{"formula": "Cu2S (high-chalcocite, II, hexagonal, 425 K)", "source": "measured", "unit cell": "a = 3.961 Å, c = 6.722 Å"}
{"formula": "SiO2 (SSZ-24 (AFI zeolite), all-silica, calcined (template removed))", "source": "measured", "unit cell": "c = 8.33 Å"}
{"formula": "SrFe12O19", "source": "measured", "unit cell": "a = 5.87 Å, c = 23 Å"}
{"formula": "Sr4KLiNb10O30 (tetragonal)", "source": "measured", "unit cell": "a = 12.41 Å, c = 3.91 Å"}
{"formula": "MoO3 (α)", "source": "measured", "unit cell": "a = 3.96 Å, b = 13.86 Å, c = 3.7 Å"}
{"formula": "Si (Si24 (orthorhombic))", "source": "measured", "unit cell": "a = 3.82 Å, c = 12.63 Å"}
{"formula": "Ca2B6O11(H2O)5 (monoclinic)", "source": "measured", "unit cell": "a = 8.743 Å, b = 11.264 Å, c = 6.102 Å"}
{"formula": "Pd11Sb2As2 (Fd-3m, isomertieite)", "source": "measured", "unit cell": "a = 12.283 Å"}